In the laboratory, K4Fe(CN)6 (low spin, for Fe, 300 K) shows an effective paramagnetic moment of 0.35 μB. According to lab measurements, OsF6 (Curie-Weiss fit, for Os, 297 K) has an effective paramagnetic moment of 1.5 μB. According to lab measurements, CrTe (P63/mmc, NiAs type, for Cr) has an effective paramagnetic moment of 4 μB. In the laboratory, NiF2 (for Ni, 100 to 300 K) shows an effective paramagnetic moment of 3.27 μB.